Measured properties

composition	resistivity (lab-measured) [μΩ cm]
Cr2GeC (211 MAX phase, 300 K)	72
Au (99.99+% pure, 293 K)	2.4
Gd (P63/mmc, α, hcp, in the basal plane, 298 K)	139
Co (α, 293 K)	5.8
YBa2Cu3O7 (Tc 92.5 K, in the basal plane, 300 K)	428
K (ideal, residual resistivity subtracted, 273 K)	6.1
TiC (298 K)	52
Cu0.9Zn0.1 (annealed, 295 K)	3.8